## BaTiO3 (trigonal perovskite, approximate, below 100 MHz, 173 to 203 K)
Experimental results
static permittivity: 500

## CaTi0.4Mg0.2Nb0.4O3 (ceramic, at microwave frequency)
Experimental results
static permittivity: 47.3